Experimental results

In the laboratory, LiH (free exciton) shows an exciton binding energy of 40 meV.
In the laboratory, CuCl (1s Z3 exciton) shows an exciton binding energy of 213 meV.
According to lab measurements, CuCl (film, transverse exciton, from Kramers-Kronig analysis at small q) has an exciton binding energy of 170 meV.
In the laboratory, In0.53Ga0.47As (free exciton, uncertainty 1 meV, 5 K) shows an exciton binding energy of 2 meV.
In the laboratory, CuInSe2 (from n=1 and n=2 lines, 4.2 K) shows an exciton binding energy of 5.1 meV.
According to lab measurements, Ga0.472In0.528As (film, undoped LPE layer, 77 K) has an exciton binding energy of 2 meV.
In the laboratory, ZnO (free exciton, low temperature) shows an exciton binding energy of 67 meV.
According to lab measurements, ZnS has an exciton binding energy of 38 meV.
According to lab measurements, Si (ground-state exciton effective Rydberg) has an exciton binding energy of 15 meV.
In the laboratory, GaAs (1.2 K) shows an exciton binding energy of 4.2 meV.
In the laboratory, TlCl (indirect exciton X6+ to R6-) shows an exciton binding energy of 29 meV.
In the laboratory, GaAs (F-43m, zincblende) shows an exciton binding energy of 4.2 meV.